Reported measurements

Task: give the experimental result for Ti0.9V0.1C0.4 (fcc).
Answer: density 4.485 g/cm³

Task: give the experimental result for LiAlSi2O6 (α-spodumene).
Answer: density 3.188 g/cm³

Q: What density has been measured for K2PtBr6 (Fm-3m, J1_1 type)?
A: 4.57 g/cm³.

Task: give the experimental result for PuO (cubic, theoretical density).
Answer: density 13.9 g/cm³

Task: give the experimental result for RbI (120 K).
Answer: density 3.625 g/cm³

Task: give the experimental result for Na6P6O18 (relative density; glassy or granular commercial sodium hexametaphosphate, 293 K).
Answer: density 2.484 g/cm³

Q: What density has been measured for HfP2O7?
A: 4.278 g/cm³.

Q: What density has been measured for NpB2 (hexagonal, theoretical density)?
A: 12.47 g/cm³.

Task: give the experimental result for HfB2 (P6/mmm, AlB2 type).
Answer: density 11.2 g/cm³

Task: give the experimental result for CuS (covellite, specific gravity of mineral).
Answer: density 4.68 g/cm³

Q: What density has been measured for CaZrBAl9O18 (painite, printed as specific gravity)?
A: 4.01 g/cm³.

Task: give the experimental result for Cu2S (P63/mmc, hexagonal chalcocite).
Answer: density 5.79 g/cm³

Task: give the experimental result for Al2CoCrCuFeNi (bcc).
Answer: density 6.7 g/cm³

Task: give the experimental result for MnIn2S3Se (Fd-3m, spinel).
Answer: density 4.79 g/cm³

Q: What density has been measured for GeTe (Fm-3m, halite)?
A: 6.14 g/cm³.

Q: What density has been measured for Ba(UO2)3(SeO3)2(OH)4(H2O)3 (Pmna, guilleminite, calculated from X-ray cell)?
A: 5.08 g/cm³.